Values from experiment

compound & method & defect level below the conduction band [eV] \\
\hline
GaAs (film, deep donor, n-type epitaxial layer, oxygen assignment by consistency with bulk level, for O) & experiment & 0.83 \\
Si (oxygen donor, shallower level, for O) & experiment & 0.07 \\
Si (deeper of two divacancy electron traps, for divacancy) & experiment & 0.42 \\
Ge (shallow donor, for Li) & experiment & 0.01 \\
Y2SiO5 (3+ ground state, optical photoionization threshold, approximate, for Ce) & experiment & 3.8 \\
SiC (4H, (-/2-) transition, hexagonal site, electron-irradiated n-type, approximate optical threshold, for C vacancy) & experiment & 1.1 \\
LiF (thermal ionization energy of F' centre, from thermal lifetime, for F' centre (anion vacancy with two electrons)) & experiment & 1.1 \\
C (diamond, donor, doubly ionised N2 2+, for nitrogen pair) & experiment & 2.8 \\
SiC (P63mc, 4H, donor, thermal ionisation energy, one of several inequivalent sites, for N) & experiment & 0.033 \\
Si (neutron-irradiated n-type, tentative identification, for divacancy) & experiment & 0.24 \\
Si (deep acceptor, for vacancy-oxygen pair (A-center)) & experiment & 0.17 \\
CdTe (double donor, Cd_i2+, for Cd interstitial) & experiment & 0.54 \\
Si (for Pt-H complex) & experiment & 0.5 \\
SiC (P63mc, 6H, acceptor, V3 centre, for V) & experiment & 0.7 \\
CdTe (shallower trap level in Br-doped high-resistivity material, for Br) & experiment & 0.026 \\
Si (single acceptor, for vacancy-oxygen pair) & experiment & 0.17 \\